Reported measurements

compound & method & Schottky barrier for electrons [eV] \\
\hline
SiC (P63mc, (000-1) face, 6H, n-type, C-face, as-deposited contact, with Ni) & experiment & 2.2 \\
ZnO (chemically cleaned, air-exposed, with Au) & experiment & 0.645 \\
ZnSe (with Co) & experiment & 1.72 \\
ZnO (film, 8e+15 carriers per cm³, P-doped, N2 anneal 300 C before metal, ideality factor 1.7, with Pt) & experiment & 0.61 \\
GaAs (n-type, HCl:H2O cleaned, as-deposited contact, with Cu) & experiment & 0.9 \\
ZnO ((0001) face, low-defect crystal, remote oxygen plasma, vacuum unbroken, with Au) & experiment & 1.2 \\
ZnSe (n-type, highest reported value, with Ag, 300 K) & experiment & 1.21 \\
CdS (typical value, with Au) & experiment & 0.8 \\
GaAs ((001) face, laterally homogeneous contact, image-force corrected, with Pt) & experiment & 1 \\
SiC (P63mc, (0001) face, 4H, annealed at 300 C, with Pd) & experiment & 1.3 \\
Si (n-type, with Au) & experiment & 0.79 \\
SiC (F-43m, film, 3C, sputtered SiC film on Si, with Au) & experiment & 1.04 \\
Si ((111) face, propynyl-terminated n-Si, with Hg) & experiment & 0.87 \\
Si (n-type Si, with MnSi) & experiment & 0.65 \\
ZnS (n-type, highest reported value, with In, 300 K) & experiment & 1.5 \\
GaAs ((100) face, n-type, clean surface, with Ag) & experiment & 0.89 \\
InP (n-type, with Au, 300 K) & experiment & 0.5 \\
SiC (P63mc, (0001) face, 4H, n-type, as-deposited contact, with Mo) & experiment & 1.08 \\
Si (n-type, with Pt) & experiment & 0.85 \\
CdS (with Ni, 300 K) & experiment & 0.45 \\
GaN (Au/Pt/Ti multilayer contact, annealed 300 C in H2/N2, n-type) & experiment & 0.61 \\
PbO (with Pd, 300 K) & experiment & 0.96 \\
Si (n-type, chemically prepared surface, with Au, 300 K) & experiment & 0.78 \\
Si (n-type, with PtSi) & experiment & 0.85 \\